Reported measurements

compound	static permittivity (measured)
Al2O3 (ceramic, at 1 kHz, 99.5% alumina)	9.8
LiNbO3 (along c, 298 K)	27
KF (powder, at 63 MHz, powder value converted to compact solid, 291 K)	5.93
LiF (Fm-3m, NaCl structure)	9.27
Ga2O3	10.6
Dy2BaCuO5 (ceramic, microwave frequency)	14.9
NH4NO3 (solid, at 5-50 kHz, 322 K)	10.7
CdSe (hexagonal (6mm), clamped, in the basal plane)	9.33